Measured properties

compound & method & refractive index \\
\hline
GaAs (at 1064 nm) & experiment & 3.48 \\
LiB3O5 (at 589 nm, greatest principal value) & experiment & 1.6172 \\
SiO2 (at 132275 nm, quartz, along c) & experiment & 2.1662 \\
P2O5 (at 589 nm, along c) & experiment & 1.471 \\